{"formula": "C (Fd-3m, (001) face, diamond, type II, load 4.9 N, along [100], 298 K)", "source": "measured", "Knoop hardness [GPa]": 101}
{"formula": "BN (F-43m, zincblende)", "source": "measured", "Knoop hardness [GPa]": 46}
{"formula": "AlN (1 kg load)", "source": "measured", "Knoop hardness [GPa]": 12}
{"formula": "As2Se3 (amorphous)", "source": "measured", "Knoop hardness [GPa]": 1}
{"formula": "B (polycrystal, explosively compacted powder, 97% dense, strain-hardened sample centre)", "source": "measured", "Knoop hardness [GPa]": 31}
{"formula": "AlN (hexagonal)", "source": "measured", "Knoop hardness [GPa]": 12}
{"formula": "BN (F-43m, cubic (sphalerite, c-BN))", "source": "measured", "Knoop hardness [GPa]": 45}
{"formula": "Al2O3 (fused abrasive grain, 100 g load)", "source": "measured", "Knoop hardness [GPa]": 21}
{"formula": "SiC (F-43m, (100) face, 3C)", "source": "measured", "Knoop hardness [GPa]": 28}
{"formula": "BN (cubic)", "source": "measured", "Knoop hardness [GPa]": 44}
{"formula": "B4C (ceramic, 2 kg load)", "source": "measured", "Knoop hardness [GPa]": 21}
{"formula": "C (Fd-3m, diamond, synthetic diamond)", "source": "measured", "Knoop hardness [GPa]": 70}
{"formula": "MgF2 (298 K)", "source": "measured", "Knoop hardness [GPa]": 4}
{"formula": "BN (cubic, approximate, varies with orientation, microstructure and purity)", "source": "measured", "Knoop hardness [GPa]": 46}
{"formula": "SiC (ceramic, 500 g load, mixed 4H/6H, powder with 0.98 wt% O, 3.12 g/cm3)", "source": "measured", "Knoop hardness [GPa]": 22}
{"formula": "WC", "source": "measured", "Knoop hardness [GPa]": 24}
{"formula": "PrB6 ((100) face, load 1960 mN, along [010])", "source": "measured", "Knoop hardness [GPa]": 18}
{"formula": "WSi2 (tetragonal)", "source": "measured", "Knoop hardness [GPa]": 11}
{"formula": "SiC (ceramic, α, load 137.29 N, pressureless sintered, 3.10 g/cm3)", "source": "measured", "Knoop hardness [GPa]": 16}
{"formula": "Si", "source": "measured", "Knoop hardness [GPa]": 12}
{"formula": "CrN (cubic)", "source": "measured", "Knoop hardness [GPa]": 11}
{"formula": "ZnS (CVD material)", "source": "measured", "Knoop hardness [GPa]": 2.5}
{"formula": "TiC (cubic)", "source": "measured", "Knoop hardness [GPa]": 28}
{"formula": "BaTiO3 (polycrystal, unpoled, load 0.25-1 N, grain size about 60 um)", "source": "measured", "Knoop hardness [GPa]": 4.5}
{"formula": "SiO2 (polycrystal, quartz, load 0.981 N, before irradiation)", "source": "measured", "Knoop hardness [GPa]": 7.8}
{"formula": "Ge33As12Se55 (amorphous)", "source": "measured", "Knoop hardness [GPa]": 1.4}